Ba(Ca0.5W0.5)O3 ((NH4)3FeF6 type) | experimental | unit cell a = 8.39 Å
Nd5Fe2B6 (R-3m, 298 K) | experimental | unit cell c = 24.07 Å
Li0.946NbO2.973 (R3c, congruent composition, hexagonal axes) | experimental | unit cell a = 5.151 Å, c = 13.865 Å
LiFeAs (P4/nmm) | experimental | unit cell a = 3.791 Å, c = 6.364 Å